UAl2 (Fd-3m, MgCu2 type (C15), solidus) by measurement -> melting point 1620 °C
Li4Br(OH)3 (incongruent) by measurement -> melting point 310 °C
Bi4S3Te3 by measurement -> melting point 615 °C
Zr3AlN (congruent) by measurement -> melting point 1507 °C
FeBr3 by measurement -> melting point 297 °C
Na5Tm9F32 by measurement -> melting point 910 °C
TeBr4 (approximate) by measurement -> melting point 380 °C
Ni2B (I4/mcm, CuAl2 type) by measurement -> melting point 1100 °C
CaB6 by measurement -> melting point 2230 °C
Y2SiO5 (Ce-doped) by measurement -> melting point 1980 °C
P4S10 by measurement -> melting point 268 °C
CaAl2O4 (monoclinic, incongruent) by measurement -> melting point 1600 °C